Measured properties

| formula | resistivity [μΩ cm], experimental |
|---|---|
| MoSi2 (commercial heating element, 293 K) | 22 |
| Zr2Al3C4 (ceramic) | 110 |
| Pu (α, 273 K) | 146 |
| Cu0.955Mn0.045 (373 K) | 16 |
| Fe (purified, 0.05% impurities) | 10 |
| Co (1400 K) | 88 |
| Sn (β, in the basal plane) | 9.2 |
| Ru (P63/mmc, polycrystal, hcp, 300 K) | 7.5 |
| Os (293 K) | 8.9 |
| Li (Im-3m, bcc, 273 K) | 8.6 |
| Ag (298 K) | 1.5 |
| Pb (solid, 573 K) | 48 |
| Fe (unalloyed iron) | 10 |
| Sn (173 K) | 7.6 |
| Fe0.702Al0.298 (17 wt% Al) | 167 |
| W (along [111], 194.65 K) | 3.2 |
| Na (328 K) | 5.4 |
| Zn (293 K) | 6 |
| K (300 K) | 7.5 |
| Ni (film, electrodeposited, cobalt-free chloride bath, as deposited, 293 K) | 7.7 |
| Fe (473 K) | 22 |
| Mo | 5.2 |
| Fe0.502Co0.476V0.022 (2V-49Co-Fe wt%) | 26 |
| Au0.8Pt0.2 (single-phase solid solution) | 30 |